Values from experiment

formula & method & heat of adsorption [kJ/mol] \\
\hline
Fe (polycrystal, molecular chemisorbed N2, for N2) & experiment & 21 \\
SiO2 (silicalite (MFI), microporous pure-silica zeolite, n-hexane, for C6H14) & experiment & 70 \\
SiO2 (silicalite (MFI), microporous pure-silica zeolite, zero loading, for CO2) & experiment & 27 \\
NaCl (second-law, tracer amounts, for TaCl5) & experiment & 96 \\
Pt ((111) face, dissociative, initial, average of several measurements, for H2) & experiment & 70 \\
Mo (physisorption, for Xe) & experiment & 33.4 \\
SiO2 (second-law, tracer amounts, for PoCl4) & experiment & 69 \\
Ni ((111) face, dissociative, zero-coverage limit, per O2 molecule, for O2) & experiment & 420 \\
Fe (chemisorption enthalpy, for C2H4) & experiment & 285 \\
Pt ((100) face, hex reconstructed surface, reconstruction not lifted, very low coverage, for CO) & experiment & 111 \\
Ni ((110) face, molecular chemisorption, approximate, stronger of two states, for N2) & experiment & 40 \\
Ni (isosteric, dissociative, approximate, nickel catalysts, for H2S) & experiment & 155 \\
Mo ((110) face, desorption energy, dissociated beta-state, for N2) & experiment & 339 \\
Ni ((100) face, for H2) & experiment & 96.1 \\
Pd ((110) face, desorption energy at coverage 0.1, assumed prefactor 1e15 /s, for Xe, 100 K) & experiment & 46.9 \\
Ag ((111) face, molecular physisorption, for N2) & experiment & 10 \\
Mn (initial heat of chemisorption, for O2) & experiment & 627.2 \\
MgO ((100) face, for H2O) & experiment & 63 \\
W (polycrystal, molecular chemisorption, weaker of two states, for N2) & experiment & 37 \\
Ni (chemisorption, for N2) & experiment & 42 \\
Rh (initial heat of chemisorption, for O2) & experiment & 418.6 \\
W (physisorption, low coverage, approximate, for Kr) & experiment & 19 \\
SiO2 (faujasite (FAU), microporous pure-silica zeolite, initial heat, for N2) & experiment & 15 \\
W (initial heat on filament, dissociative, per N2, for N2, 298 K) & experiment & 385 \\
Fe (dissociative adsorption, for CO, 298 K) & experiment & 167.4 \\
Ni ((100) face, fcc, initial or plateau value at low coverage, for H2) & experiment & 95 \\
Nb (polycrystal, zero coverage limit, for O2, 298 K) & experiment & 870 \\
Ni ((110) face, initial heat, low coverage, for C2H2, 300 K) & experiment & 190 \\
Pd ((311) face, low coverage, for CO) & experiment & 146 \\
C (graphite, desorption energy, coverage below 0.1, for CD4, 90 to 140 K) & experiment & 12.6 \\
Cr (initial heat of chemisorption, for O2) & experiment & 727.5 \\
MgO (film, (100) face, initial heat, first 2-4% of a monolayer, for Cu, 298 K) & experiment & 240 \\